Laboratory data

ZnS (hexagonal) by measurement -> density 4.1 g/cm³
In by measurement -> density 7.3 g/cm³
Se by measurement -> density 4.8 g/cm³
Ge2SbInTe5 (trigonal, X-ray density from lattice parameters) by measurement -> density 6.4 g/cm³
SiO2 (α-quartz, high-temperature hexagonal form, 843 K) by measurement -> density 2.5 g/cm³
NaBr (Fm-3m, rock salt, X-ray density, 298 K) by measurement -> density 3.2 g/cm³
W (initial density of shock-compression sample) by measurement -> density 19 g/cm³
Na3Mn5Si8O24 (C2/m, ungarettiite, from X-ray cell) by measurement -> density 3.5 g/cm³